| formula | piezoelectric coefficient e24 [C/m²], measured |
|---|---|
| LiGaO2 (mm2) | -0.29 |